Reported measurements

## Dy (hexagonal close-packed, sublimation enthalpy, 298 K)
Measured results
cohesive energy: 298.2 kJ/mol

## HgCl2 (298 K)
Measured results
cohesive energy: 529 kJ/mol

## Cs (sublimation enthalpy to atoms at 298 K, 298 K)
Measured results
cohesive energy: 78.2 kJ/mol

## Cs (heat of atomization at 298 K, 298 K)
Measured results
cohesive energy: 78.2 kJ/mol